By experiment, one obtains for BP (F-43m, zincblende, along [110]) a longitudinal speed of sound of 11 km/s.
Measurements on Fe3O4 (298 K) yield a longitudinal speed of sound of 7.38 km/s.
By experiment, one obtains for Zn4Si2O7(OH)2(H2O) (Imm2, hemimorphite, isotropic aggregate, Hashin-Shtrikman average from single-crystal moduli, 298 K) a longitudinal speed of sound of 5.61 km/s.
By experiment, one obtains for Pb (isotropic solid, 293 K) a longitudinal speed of sound of 2.16 km/s.
By experiment, one obtains for Cd (hexagonal, along [100], 293 K) a longitudinal speed of sound of 3.56 km/s.
By experiment, one obtains for SiO2 (amorphous, fused quartz) a longitudinal speed of sound of 5.926 km/s.
Measurements on PbCO3 (along [001]) yield a longitudinal speed of sound of 2.95 km/s.
By experiment, one obtains for TlBr (298 K) a longitudinal speed of sound of 2.13 km/s.
By experiment, one obtains for Gd3Ga5O12 (garnet, Hill average of single-crystal constants, adiabatic, 293 K) a longitudinal speed of sound of 6.4 km/s.
Measurements on Al2SiO5 (sillimanite, Reuss average from single-crystal constants) yield a longitudinal speed of sound of 9.35 km/s.
Measurements on W (cubic, 0 K) yield a longitudinal speed of sound of 5.248 km/s.
By experiment, one obtains for Al2O3 (sapphire) a longitudinal speed of sound of 11.1 km/s.